Laboratory data

PbB2(SO4)4 (orthorhombic, 173 K) by measurement -> unit cell a = 12.515 Å, b = 12.523 Å, c = 7.302 Å
HoN (Fm-3m, NaCl type) by measurement -> unit cell a = 4.875 Å